Reported measurements

CoAl0.1Fe1.9O4 (Fd-3m, powder, cubic spinel, 298 K) | measured | unit cell a = 8.39 Å
Co(NH3)6Cl2 (Fm-3m, K2PtCl6 type) | measured | unit cell a = 10.1 Å
EuSe (Fm-3m, rock-salt) | measured | unit cell a = 6.17 Å
Pr0.9Sr0.1Co0.2Fe0.6Al0.2O3 (ceramic, orthorhombic perovskite, oxygen content 3-delta, 298 K) | measured | unit cell a = 5.44 Å, b = 5.31 Å, c = 7.69 Å